Laboratory data

When TiB2 (film, 300 nm pulsed-laser-deposited film on Si(100), substrate influence possible) is measured, the nanoindentation hardness is 14 GPa.
Researchers measured C (film, diamond, approximate value) and found that its nanoindentation hardness is 100 GPa.